According to lab measurements, NaI (Fm-3m, NaCl type) has a density of 3.665 g/cm³.
In the laboratory, CaSO4 (anhydrite, natural mineral, 0.7 wt% SrO) shows a density of 2.97 g/cm³.
In the laboratory, K2Ca4Al2Be4Si24O60(H2O) (milarite, specific gravity of mineral) shows a density of 2.52 g/cm³.
According to lab measurements, Gd3Al5O12 (Ia-3d, garnet, theoretical density from lattice constant) has a density of 5.97 g/cm³.
According to lab measurements, C (diamond) has a density of 3.526 g/cm³.
According to lab measurements, SiC (ceramic, indicative value, varies with processing and porosity) has a density of 3.2 g/cm³.
In the laboratory, MoS2 (R3m, 3R) shows a density of 5.0098 g/cm³.
According to lab measurements, Ga (R-3m, δ, at the melting point, 253.75 K) has a density of 6.21 g/cm³.
According to lab measurements, Nb3B2 (tetragonal, theoretical density) has a density of 7.95 g/cm³.
In the laboratory, Li2MnO3 shows a density of 3.9 g/cm³.
According to lab measurements, S (given as specific gravity) has a density of 2.1 g/cm³.
In the laboratory, Ag3AsS3 (R3c, proustite) shows a density of 5.49 g/cm³.
In the laboratory, ZnSO4(H2O)7 (orthorhombic) shows a density of 1.966 g/cm³.
In the laboratory, La2Ga0.33SbS5 (tetragonal, X-ray density) shows a density of 5.104 g/cm³.
In the laboratory, Na3As (P63/mmc, hexagonal) shows a density of 2.328 g/cm³.
According to lab measurements, CaAl4Si2O10(OH)2 (C2/c, margarite) has a density of 3 g/cm³.
In the laboratory, KCa(H3O)3(UO2)7(PO4)4O4(H2O)8 (phosphuranylite) shows a density of 4.1 g/cm³.
In the laboratory, Ca2(UO2)3(PO4)2(OH)4(H2O)4 (Pbca, phurcalite, calculated from lattice constants) shows a density of 4.14 g/cm³.
In the laboratory, Pu2C3 shows a density of 12.73 g/cm³.
In the laboratory, SrLi0.5Os0.5O3 (perovskite, X-ray density) shows a density of 6.405 g/cm³.
In the laboratory, Pb0.835Mg0.67Al10.33O17 (β''-Al2O3) shows a density of 3.98 g/cm³.
According to lab measurements, SiC (ceramic, 6H, 15R and 3C mixture, hot-pressed, mixed polytypes) has a density of 3.22 g/cm³.
According to lab measurements, InP (F-43m, zincblende) has a density of 4.789 g/cm³.
In the laboratory, W (fiber, 12 um diameter) shows a density of 19.3 g/cm³.